Values from experiment

When Ni0.05ZrTe3 (Ni-intercalated, bulk superconductivity) is measured, the superconducting temperature is 3.6 K. Researchers measured Nb3Sn (film, tin-vapour-diffused film on sapphire, 0.56 um thick) and found that its superconducting temperature is 18 K. When UBe13 is measured, the superconducting temperature is 0.78 K. When Bi2Sr2CaCu2O8 (underdoped) is measured, the superconducting temperature is 90 K. Researchers measured Ir4Si10Y5 and found that its superconducting temperature is 3.1 K. When Tl2Ba2CuO6 (Tl-2201, oxygen content 6+y) is measured, the superconducting temperature is 90 K. When Ba1.8La1.2Cu3O7.1 (onset) is measured, the superconducting temperature is 60 K. Researchers measured PbMo6S8 (Chevrel) and found that its superconducting temperature is 12 K.